Laboratory data

As measured, Te2Br (Pnma, X-ray density) is found to have a density of 5.8 g/cm³.

NaMnO2 (Pmmn, β) was studied experimentally, and its density equals 4.2 g/cm³.

As measured, Pb2Cl2CO3 (phosgenite) is found to have a density of 6.15 g/cm³.

GdCl3(H2O)6 (273 K) was studied experimentally, and its density equals 2.424 g/cm³.

Pb2I2O(H2O) (orthorhombic, 293 K) was studied experimentally, and its density equals 6.83 g/cm³.

Ca5(PO4)3F (fluorapatite) was studied experimentally, and its density equals 3.21 g/cm³.

As measured, SiB6 (orthorhombic, 300 K) is found to have a density of 2.43 g/cm³.

WF6 was studied experimentally, and its density equals 4.56 g/cm³.

Zn(IO3)2 (278 K) was studied experimentally, and its density equals 5.063 g/cm³.

As measured, Ni5P2 (P-3) is found to have a density of 7.28 g/cm³.

As measured, Ca3Cr2Si3O12 (uvarovite, 298 K) is found to have a density of 3.9 g/cm³.

As measured, Pt (99.99+% pure, 300 K) is found to have a density of 21.4 g/cm³.

As measured, Pb2Mn2Si2O9 (C2221, kentrolite, calculated from X-ray cell) is found to have a density of 6.237 g/cm³.

Pr2(SO4)3(H2O)8 (X-ray density) was studied experimentally, and its density equals 2.82 g/cm³.

As measured, Nb2AlC (211 MAX phase, theoretical density from lattice parameters) is found to have a density of 6.5 g/cm³.

As measured, AuCl3 (monoclinic, 298 K) is found to have a density of 4.7 g/cm³.